- Ba0.67Pb0.33(UO2)2(VO4)2(H2O)5 (francevillite): density (experimental) 4.55 g/cm³
- Mg3B7O13Cl (boracite): density (experimental) 2.94 g/cm³
- Fe80P20 (amorphous): density (experimental) 7.13 g/cm³
- CaMg0.97Fe0.03(CO3)2 (R-3, dolomite): density (experimental) 2.87 g/cm³
- Ni3Si2: density (experimental) 6.72 g/cm³
- KNO3 (Pnma, niter): density (experimental) 2.1 g/cm³
- SbCl3 (printed as specific gravity): density (experimental) 3.14 g/cm³
- SiC (theoretical (fully dense)): density (experimental) 3.17 g/cm³
- Pr2Mo7O24(H2O)9 (powder, 298 K): density (experimental) 3.483 g/cm³
- W (printed as specific gravity): density (experimental) 19.1 g/cm³
- Na2B4O7(H2O)5 (trigonal): density (experimental) 1.88 g/cm³
- MnO(OH) (P21/c, manganite): density (experimental) 4.33 g/cm³
- SiC (ceramic, hot pressed, approximate, 298 K): density (experimental) 3.2 g/cm³
- C (higher of two allotrope values, 293 K): density (experimental) 3.5 g/cm³
- Ag2Te (P2/m, α, monoclinic): density (experimental) 8.41 g/cm³
- CuGaSnSe4 (tetragonal, experimental): density (experimental) 5.49 g/cm³
- U0.569Zr0.431Al2 (Fd-3m, MgCu2 type (C15)): density (experimental) 6.8 g/cm³
- Li2SO4(H2O) (300 K): density (experimental) 2.05 g/cm³
- MgI2 (observed density): density (experimental) 4.43 g/cm³
- SrB6O10(H2O)4 (tunellite): density (experimental) 2.4 g/cm³
- As2S2 (α, monoclinic): density (experimental) 3.506 g/cm³
- KAlSi3O8 (orthoclase, natural yellow crystal): density (experimental) 2.56 g/cm³
- Cu2Mn0.4Fe0.6SnS4 (polycrystal, tetragonal, calculated from X-ray cell): density (experimental) 4.422 g/cm³
- Cu2MgSiSe4 (orthorhombic, calculated from X-ray cell): density (experimental) 4.676 g/cm³